Reported measurements

| compound | formation enthalpy [kJ/mol], experimental |
|---|---|
| MoO3(H2O)2 (P21/c, sidwillite, 298 K) | -1387 |
| NaSCN | -171 |
| AgTlS (298 K) | -72.9 |
| TeP2O7 (298 K) | -1925.9 |
| SnS | -102 |
| MgWO4 (298 K) | -1517 |
| ZrO2 | -1084.4 |
| CaSO3 (298 K) | -1159.4 |
| Na2Al2Si2O8 (298 K) | -4163.5 |
| GeO2 | -560.8 |
| VCl2 (298 K) | -489 |
| Ce2O3 (298 K) | -1796 |
| LaCl3 | -1073 |
| MnCO3 (298 K) | -894 |
| HgO (yellow, 298 K) | -90.5 |
| VB2 (hexagonal, 298 K) | -203.8 |